Laboratory data

Co3AlC (E2_1, weak ferromagnetism, nominal formula, actual carbon content below stoichiometric) | measured | magnetic order ferromagnetic
Ni0.7Co0.3O | measured | magnetic order antiferromagnetic